{"formula": "GdFe4As12 (Im-3, filled skutterudite)", "source": "measured", "Curie temperature [K]": 56}
{"formula": "NpC0.95", "source": "measured", "Curie temperature [K]": 190}
{"formula": "La0.6Sr0.4MnO3 (film, tetragonal perovskite, 100 nm epitaxial film strained on SrTiO3 (001))", "source": "measured", "Curie temperature [K]": 340}
{"formula": "MnSb (annealed)", "source": "measured", "Curie temperature [K]": 600}
{"formula": "ErRh4B4 (onset of ferromagnetism at re-entrant return to normal state)", "source": "measured", "Curie temperature [K]": 0.9}
{"formula": "YCo5 (P6/mmm, CaCu5 type)", "source": "measured", "Curie temperature [K]": 940}
{"formula": "Sr2FeMoO6 (powder, tetragonal double perovskite)", "source": "measured", "Curie temperature [K]": 425}
{"formula": "EuO (fcc)", "source": "measured", "Curie temperature [K]": 69}
{"formula": "Gd0.41Cu0.59 (amorphous, film, sputtered)", "source": "measured", "Curie temperature [K]": 75}
{"formula": "BaRuO3 (cubic perovskite, synthesised at 18 GPa)", "source": "measured", "Curie temperature [K]": 60}
{"formula": "Pd0.99Co0.01", "source": "measured", "Curie temperature [K]": 70}
{"formula": "Cr3Te4 (nanosheet 22.5 nm thick, maximum over thickness)", "source": "measured", "Curie temperature [K]": 235}
{"formula": "GdRh4B4 (possibly noncollinear (canted) magnetic structure)", "source": "measured", "Curie temperature [K]": 5.8}
{"formula": "Y2Ni6.8", "source": "measured", "Curie temperature [K]": 60}
{"formula": "PrFe12B6 (sample not single phase)", "source": "measured", "Curie temperature [K]": 200}
{"formula": "Bi0.65Pb0.35Fe0.4Cr0.25Ti0.35O3 (R3, ceramic, B-site ordered double perovskite, rhombohedral R3)", "source": "measured", "Curie temperature [K]": 380}
{"formula": "Pr0.63Sm0.07Sr0.3MnO3", "source": "measured", "Curie temperature [K]": 211}
{"formula": "GdOs2", "source": "measured", "Curie temperature [K]": 66}
{"formula": "Ni82Fe18 (film, 100 Å thick)", "source": "measured", "Curie temperature [K]": 805}
{"formula": "Fe3Sn (hexagonal)", "source": "measured", "Curie temperature [K]": 743}
{"formula": "Ni2MnGa", "source": "measured", "Curie temperature [K]": 360}
{"formula": "NiCr2O4 (spinel)", "source": "measured", "Curie temperature [K]": 78}
{"formula": "Fe2Sc (P63/mmc, MgZn2 type, homogenised and quenched, 33.3 at.% Sc)", "source": "measured", "Curie temperature [K]": 542}
{"formula": "Sr1.9Na0.03FeMoO6 (I4/m, polycrystal, double perovskite, tetragonal I4/m, 86.59% Fe/Mo order, Na content by ICP)", "source": "measured", "Curie temperature [K]": 410}